Experiment gives (NH4)2SiF6 a density of 2.01 g/cm³.

Experiments find that Rh2P has a density of 9.367 g/cm³.

Experiment gives LuC2 a density of 8.73 g/cm³.

Experiment gives Cr (given as specific gravity) a density of 7.1 g/cm³.